In the laboratory, Nd0.4Y0.6MnO3 (polycrystal) shows a Néel temperature of 50 K.

In the laboratory, SrMnSb2 (slightly Sr- and Mn-deficient; ferromagnetic to canted antiferromagnetic transition) shows a Néel temperature of 304 K.